Experimental results

[experimental] K2O (Fm-3m, anti-fluorite, 298 K): unit cell = a = 6.45 Å
[experimental] PbTe (Fm-3m, NaCl type, grown without irradiation): unit cell = a = 6.46 Å
[experimental] ThTe2 (powder, hexagonal, tentative indexing, possibly a pseudo-cell): unit cell = a = 8.49 Å, c = 9.01 Å
[experimental] TmOI (P4/nmm, powder, PbFCl type): unit cell = a = 3.89 Å, c = 9.17 Å
[experimental] YBa5Cu2O9 (orthorhombic): unit cell = a = 4.03 Å, b = 4.09 Å, c = 21.6 Å
[experimental] KRbCdMn(BeF4)3 (P213, langbeinite type): unit cell = a = 10.22 Å
[experimental] Cs2MnCl4(H2O)2 (triclinic cell, along c): unit cell = c = 7.27 Å
[experimental] Mg2Sr (P63/mmc, C14): unit cell = a = 6.44 Å, c = 10.49 Å